{"formula": "Mg2Al4Si5O18 (ceramic, cordierite)", "source": "measured", "thermal conductivity [W/(m K)]": 1.9}
{"formula": "Na2SO4(H2O)10 (solid)", "source": "measured", "thermal conductivity [W/(m K)]": 0.544}
{"formula": "Mg2Al4Si5O18 (ceramic, cordierite, density 2530 kg/m3, 1473 K)", "source": "measured", "thermal conductivity [W/(m K)]": 2.2}
{"formula": "C (film, diamond, microcrystalline CVD film, 298 K)", "source": "measured", "thermal conductivity [W/(m K)]": 1000}
{"formula": "La0.4FeCo3Sb12 (polycrystal, nanograined, ball-milled and hot-pressed, 298 K)", "source": "measured", "thermal conductivity [W/(m K)]": 3}
{"formula": "Mo (polycrystal, >99% pure, annealed, 298 K)", "source": "measured", "thermal conductivity [W/(m K)]": 142}
{"formula": "NaCl (343 K)", "source": "measured", "thermal conductivity [W/(m K)]": 5.44}
{"formula": "Zn (0.2% impurities, 223 K)", "source": "measured", "thermal conductivity [W/(m K)]": 116}